composition, source, optical gap [eV]
"NdVO4 (I41/amd, zircon, direct, Urbach-tail fit of absorption edge, optical absorption, 298 K)", measured, 3.72
V2O5 (optical absorption), measured, 2.2
"Si (film, polycrystalline, hydrogenated, hot-wire CVD film, indirect, sqrt(alpha) versus E plot)", measured, 1.1
"In1.9Co0.1O3 (film, direct, 5 at% Co target, grown on quartz at 400 C in 2.5e-4 mbar O2, Tauc plot)", measured, 3.69